[experimental] HgTe (F-43m, zinc blende, 300 K): heat capacity = 54.81 J/(mol K)